Reported measurements

## Cs8Sn10O4S20(H2O)13 (monoclinic, directly measured density)
Experimental results
density: 3.31 g/cm³

## KAl3Si3O10(OH)2 (muscovite mica)
Experimental results
density: 2.78 g/cm³

## RbIn(SO4)2(H2O)12 (alum)
Experimental results
density: 2.06 g/cm³

## AlN (hexagonal)
Experimental results
density: 3.28 g/cm³

## Ba(B(OH)4)2(H2O) (P21/c, powder, X-ray density)
Experimental results
density: 2.78 g/cm³

## KI (293 K)
Experimental results
density: 3.13 g/cm³

## CuIn0.4Ga0.6Se2 (I-42d, chalcopyrite)
Experimental results
density: 5.65 g/cm³

## Mo2Re3 (approximate)
Experimental results
density: 16.5 g/cm³

## AlAsO4 (trigonal, 298 K)
Experimental results
density: 3.25 g/cm³

## GeS (298 K)
Experimental results
density: 4.24 g/cm³

## ZnCO3 (R-3c, smithsonite, from X-ray cell)
Experimental results
density: 4.434 g/cm³

## K2Ca2Mg(SO4)4(H2O)2 (polyhalite)
Experimental results
density: 2.8 g/cm³